## ZnS (wurtzite, 298 K)
Experimental results
density: 4088 kg/m³

## LiOH
Experimental results
density: 1400 kg/m³

## Pt (2000 K)
Experimental results
density: 20220 kg/m³

## La (α, hexagonal)
Experimental results
density: 6162 kg/m³